Experimental results

## ZnSiAs2 (I-42d, at 700 nm, in the basal plane)
Experimental results
refractive index: 3.5579

## Na2Cu(CO3)2(H2O)3 (P21/c, at 589 nm, chalconatronite, greatest principal value)
Experimental results
refractive index: 1.576

## CeCO3F (at 589 nm, bastnäsite, approximate, in the basal plane)
Experimental results
refractive index: 1.72

## FeAl2(SO4)4(H2O)22 (at 589 nm, greatest principal value)
Experimental results
refractive index: 1.49

## Ca2B5SiO9(OH)5 (at 589 nm, howlite, birefringent, single value)
Experimental results
refractive index: 1.59

## BaTiO3 (at 1000 nm)
Experimental results
refractive index: 2.4

## Sb2O3 (at 589 nm, senarmontite)
Experimental results
refractive index: 2.09

## BaCO3 (Pnma, at 589 nm, witherite, middle principal value)
Experimental results
refractive index: 1.678